Experiment gives VO2 a heat of fusion of 56 kJ/mol.

Experiments find that Fe (enthalpy term of linear free energy of melting) has a heat of fusion of 13.8 kJ/mol.

Experiments find that Sn has a heat of fusion of 7.2 kJ/mol.

Experiment gives N2O (solid) a heat of fusion of 6.544 kJ/mol.

Experiment gives Al2O3 (hexagonal) a heat of fusion of 117.15 kJ/mol.

Experiments find that Ti has a heat of fusion of 15.6 kJ/mol.

Experiments find that LiOH has a heat of fusion of 20.9 kJ/mol.

Experiment gives LiF a heat of fusion of 26.78 kJ/mol.

Experiments find that RbI (cubic) has a heat of fusion of 22 kJ/mol.

Experiments find that Al has a heat of fusion of 10.71 kJ/mol.

Experiment gives MgCl2 (987 K) a heat of fusion of 43.09 kJ/mol.

Experiment gives MgO (fcc) a heat of fusion of 77.4 kJ/mol.